Values from experiment

Task: give the experimental result for Fe(OH)1.5Cl0.5 (P-3m1, C6 type).
Answer: unit cell a = 3.32 Å, c = 5.52 Å

Task: give the experimental result for AgLi (cubic).
Answer: unit cell a = 3.174 Å

Q: What unit cell has been measured for Au0.6965Cd0.3035 (P63/mmc, α2, hcp, annealed and quenched)?
A: a = 2.914 Å, c = 4.795 Å.

Q: What unit cell has been measured for NpC (Fm-3m, NaCl type)?
A: a = 5.004 Å.